As measured, KCNS (287 K) is found to have a density of 1886 kg/m³.

V (Im-3m, bcc, 292 K) was studied experimentally, and its density equals 6110 kg/m³.

Co (Fm-3m, fcc, solid at the melting point, 1768 K) was studied experimentally, and its density equals 8180 kg/m³.

As measured, SbVO4 (P42/mnm) is found to have a density of 5980 kg/m³.

Ru (293 K) was studied experimentally, and its density equals 12300 kg/m³.

As measured, Ce (solid at the melting point, 1060 K) is found to have a density of 6646 kg/m³.

Mn3O4 (I41/amd, hausmannite) was studied experimentally, and its density equals 4720 kg/m³.

As measured, Yb (600 K) is found to have a density of 6850 kg/m³.